What is the energy gap of iridium diphosphide (IrP₂)? It is around 1.1 eV. What is the energy gap of UIr₂? It has none, as it is a metal. La₃Ir₄Sn₁₃ is a metallic conductor, and has no energy gap. It takes 1.2 eV to lift an electron across the energy gap of Ir₃Si₅.